Experiment gives PbCO3 (atomisation enthalpy at 298 K, 298.15 K) a cohesive energy of 2358.3 kJ/mol. Experiments find that Li (enthalpy of atomization) has a cohesive energy of 159 kJ/mol. Experiment gives Cs (sublimation enthalpy) a cohesive energy of 79.9 kJ/mol.